Measured properties

By experiment, one obtains for SiO2 (amorphous, film, LPCVD from SiH4 + O2 at 450 C, undensified) a static permittivity of 4.3.

By experiment, one obtains for NiWO4 (epsilon11 component, 5-500 kHz, 298 K) a static permittivity of 17.4.

By experiment, one obtains for Si3N4 (radar frequency) a static permittivity of 6.1.

By experiment, one obtains for Cu3Nb2O8 (ceramic, at microwave frequency) a static permittivity of 15.6.

Measurements on Li2SiO3 (1 kHz to 10 MHz) yield a static permittivity of 6.7.

Measurements on MnWO4 (component 22, at 5 to 500 kHz, 298 K) yield a static permittivity of 14.3.

Measurements on BaTiO3 (ceramic, 1.0 wt% Er additive, at 1 kHz, lower sintered density, 300 K) yield a static permittivity of 1045.

By experiment, one obtains for BaTb0.01Sn0.1Ti0.89O3 (ceramic, sintered at 1350 C, 298 K) a static permittivity of 9069.